Measured properties

GaAs (printed as refractive index squared) by measurement -> electronic permittivity 10.89
CdI2 (in the basal plane) by measurement -> electronic permittivity 4.6
Dy2O3 (film, optical region, evaporated thin film) by measurement -> electronic permittivity 3.42
CdS (wurtzite, in the basal plane) by measurement -> electronic permittivity 5.3
Al0.24Ga0.76N (film, partially relaxed on GaN, along c) by measurement -> electronic permittivity 4.5
Sc2O3 (square of refractive index) by measurement -> electronic permittivity 4
SrS by measurement -> electronic permittivity 4.06
SnSe (orthorhombic, along b) by measurement -> electronic permittivity 17